How wide is the forbidden gap in NaK3Sn3Se8? It's around 2.2 eV. Europium(II) selenide (EuSe) is known to have a forbidden gap of about 1.8 eV.